Experimental results

FeCl2 (CdCl2 type, to CdI2 type, approximate) | measured | transition pressure 2 kbar
Ce (Fm-3m, γ (fcc), to α-Ce (collapsed fcc), approximate value, 298 K) | measured | transition pressure 7 kbar
ZnSe (reverse transition on decreasing pressure) | measured | transition pressure 105 kbar
FeCl2 (R-3m, CdCl2 type, to CdI2 type, approximate) | measured | transition pressure 2 kbar